- ZnO (d33): second-harmonic coefficient (experimental) -5.6 pm/V
- NH4H2PO4 (d14): second-harmonic coefficient (experimental) 0.6 pm/V
- GaAs (d14, for mid-IR use): second-harmonic coefficient (experimental) 94 pm/V
- ZnO (at 1058 nm, hexagonal, d33): second-harmonic coefficient (experimental) -5.86 pm/V